Measured properties

composition, source, electron mobility [cm²/(V s)]
"Bi2Se3 (R-3m, rhombohedral)", measured, 1410
"GaAs (1e+17 carriers per cm³, n-type, doping 1e17 cm-3)", measured, 4300
"GaAs (film, 1.9e+14 carriers per cm³, n-type epitaxial layer, carrier density at 300 K, Hall, 77 K)", measured, 130000
"In2O3 (film, 2.1e+20 carriers per cm³, reactive DC sputtered on PET)", measured, 29
"ZnO (1.9e+19 carriers per cm³, In-doped, n-type, Hall, 298 K)", measured, 42
"ZnO (film, V-doped, polycrystalline, sputtered in 0.3% H2/Ar, peak value, Hall)", measured, 42
"In2O3 (film, 7.2e+20 carriers per cm³, Sn-doped, 5 wt.% dopant in source pellet, deposited at 100 C, Hall)", measured, 33
"GaN (film, 4e+16 carriers per cm³, n-type, unintentionally doped, 298 K)", measured, 600
Si, measured, 1480
"Ga2O3 (C2/m, β, undoped, floating-zone grown)", measured, 88
"HgSe (F-43m, zinc-blende, n-type, undoped, along [110], Hall, 300 K)", measured, 17900
"GaN (P63mc, wurtzite, n-type, carrier density 1-2e18 per cm3, 298 K)", measured, 100
"Ge (n-type, Sb-doped, 297 K Hall coefficient -1000 cm3/C, Hall, 297 K)", measured, 3510
"Ge (weak doping limit, 300 K)", measured, 3900
ZnO (298 K), measured, 190
"Si (6.1e+15 carriers per cm³, minority carriers, p-type Czochralski, compensated with B and P; carrier density is of holes)", measured, 656